Measured properties

Mg3.5Al9Si1.5O20 (P21/c, at 589 nm, sapphirine, greatest principal value) by measurement -> refractive index 1.723
ZnO (for red light, approximate) by measurement -> refractive index 2
Mn3Al2Si3O12 (at 589 nm, spessartite garnet) by measurement -> refractive index 1.81
SiO2 (amorphous, film, thermal oxide, thicker than 10 nm) by measurement -> refractive index 1.46